Reported measurements

formula	core-level binding energy (measured) [eV]
Bi2Ti2O7 (4f7/2, for Bi)	159.9
C (diamond, C 1s, survey scan, for C)	285
YMnO3 (hexagonal, 1s, C 1s at 284.8 eV, for O)	529.5
MoO3 (3d5/2, C 1s set at 284.9 eV, for Mo)	232.4
H3BO3 (B 1s, for B)	194.3
Ni (2p3/2, for Ni)	852.2
CdO (1s, for O)	528.6
LiNi0.65Co0.15Mn0.2O2 (R-3m, 2p3/2, Mn4+, for Mn)	642.2
Fe2O3 (1s, referenced to adventitious C 1s at 284.9 eV, for O)	529.9
Gd (5p3/2, for Gd)	21
Pd (3d5/2, for Pd)	335.2
Au (4p3/2 (N3), for Au)	545.4
BiOBr (powder, 3d5/2, for Br)	67.7
BaO (Ba 5p, for Ba)	16
Cd (3d3/2, for Cd)	411.9
BiF3 (4f7/2, for Bi)	161
Bi2MoO6 (powder, orthorhombic, 3d5/2, for Mo)	232.6
ZnO (P63mc, film, wurtzite, O 1s, O-Zn bond component, after Ar ion etching, for O)	530.2
CdO (3d3/2, for Cd)	412
Nd0.6Sr0.4CoO3 (3p, Co4+ component, for Co)	61.6
Al2O3 (Al 2p, for Al)	74.5
Zn(IO3)2 (Zn 3d, ionization energy corrected for charging, for Zn)	15.6
SnO2 (film, 1s, main component, annealed sputtered film, for O)	530.81
Sn (3d5/2, for Sn)	484.48
Ce2O3 (O 1s, average of database entries, for O)	529.7
SN (1s1/2, polymeric (SN)x, for N)	397.3
AuSe (amorphous, Au 4f, Au+ state, disordered AuSe dried from solution, for Au)	85.4
GaP (2p3/2, for P)	128.7
Cd (4d3/2, for Cd)	11.7
YBa2Cu3O6.95 (orthorhombic, 2s, relative to Fermi level, for O)	20.1
RuO4 (3d5/2, for Ru)	283.3
Mo (3p1/2, for Mo)	410.6